Measured properties

formula	melting point (lab-measured) [°C]
PF3	-151
MnSiO3 (rhodonite, incongruent)	1291
LiAlSi2O6 (β-spodumene, liquidus maximum in phase diagram)	1423
Ba	715
Ga	29.7
Al2O3	2072
CSSe	-85
Al2O3 (α (corundum))	2054
ZrBe13 (cubic)	1925
Nb5Ge3 (I4/mcm, W5Si3 type, congruent)	2150
EuPb3 (Pm-3m, AuCu3 type)	790
Ca2Al2SiO7 (tetragonal, congruent)	1590
Cs3TiBr6	670
Al (conductor material)	657
FeCl2 (lawrencite)	670
ZrI4 (sublimes at 1 atm)	499
Na2SO4	888
TiC (cubic)	3067
KBr (Fm-3m, NaCl type)	740
Se (trigonal)	219.2
CaSiO3 (pseudowollastonite)	1540
Al2O3	2082
Be (99.5% pure)	1280
As2O3 (Fd-3m, arsenolite)	274